Experimental results

Na22K(SO4)9(CO3)2Cl (at 589 nm, hanksite, in the basal plane, 298 K) by measurement -> refractive index 1.481
BaB2O4 (β) by measurement -> refractive index 1.66
MgF2 (film, wavelength not stated explicitly) by measurement -> refractive index 1.38
Fe4(PO4)3(OH)3(H2O)5 (at 589 nm, tinticite, average index) by measurement -> refractive index 1.745
Ca5(AsO4)3F (P63/m, at 589 nm, svabite, natural mineral, Harstig, minor P and OH, in the basal plane) by measurement -> refractive index 1.706
ZnSiO3 (amorphous, at 589 nm) by measurement -> refractive index 1.65
K2Ca23Si12O48 (at 589 nm, greatest principal value) by measurement -> refractive index 1.702
CaF2 (3-5 um infrared band) by measurement -> refractive index 1.41